Reported measurements

formula, source, elastic constant C44 [GPa]
"SiC (P63mc, 6H, 300 K)", experimental, 168
Sn, experimental, 22
"Mo (Im-3m, bcc (A2))", experimental, 107
AlPO4 (berlinite), experimental, 43.2
"CsBr (Pm-3m, CsCl type)", experimental, 7.2
Mg0.44Fe0.56O (magnesiowüstite), experimental, 83
LaB6 (200 K), experimental, 84
"ZnSe (F-43m, cubic ZnS structure)", experimental, 44.1
"Au (adiabatic, 300 K)", experimental, 42
"Sc (P63/mmc, α, hexagonal close-packed, adiabatic, 293 K)", experimental, 27.7
"GaAs (adiabatic, suggested value, 77 K)", experimental, 60.2
Au, experimental, 45.4
"Ti0.8619Cr0.1381 (Im-3m, β (bcc), brine quenched, 298 K)", experimental, 44.2
Na (195 K), experimental, 5
InAs (293 K), experimental, 39.5
"SiO2 (α-quartz, constant electric field)", experimental, 58.2
"Re (P63/mmc, hcp)", experimental, 161
GaN (298 K), experimental, 105
"Ce (Fm-3m, γ (fcc))", experimental, 17.3
"CaCO3 (aragonite, 298 K)", experimental, 41.32
"PbS (galena, 298 K)", experimental, 24.8
"MgAl2O4 (Fd-3m, spinel, natural crystal, adiabatic, before heat treatment, 488 K)", experimental, 153.6
"CuZn (Pm-3m, B2, 298 K)", experimental, 82
"Ge (Fd-3m, diamond, 298 K)", experimental, 67.98